Experiment gives CaSO4(H2O)2 (gypsum, along c, 310 K) a linear thermal expansion coefficient of 29 10⁻⁶/K.
Experiments find that ScSi1.66 (873 to 1173 K) has a linear thermal expansion coefficient of 9 10⁻⁶/K.
Experiment gives HfB2 (ceramic, 298 to 1273 K) a linear thermal expansion coefficient of 7 10⁻⁶/K.
Experiment gives La0.85Sr0.15Cr0.95V0.05O3 (ceramic) a linear thermal expansion coefficient of 10 10⁻⁶/K.